According to lab measurements, W (for H) has a diffusion prefactor D0 of 0.0038 cm²/s.